Experimental results

SrF2 by measurement -> Knoop hardness 140 kgf/mm²
ZrC (100 g load, 298 K) by measurement -> Knoop hardness 1830 kgf/mm²